Values from experiment

In the laboratory, ZnTe (F-43m, sphalerite, 80 K) shows a Debye temperature of 250 K.
In the laboratory, AuGa2 (Fm-3m, CaF2 type, from 1.4-4.2 K heat capacity, calorimetric) shows a Debye temperature of 192 K.
According to lab measurements, Be (fitted where Cv is about half the Dulong-Petit value, calorimetric) has a Debye temperature of 1000 K.
According to lab measurements, Xe (solid, limit as T approaches 0 K) has a Debye temperature of 64 K.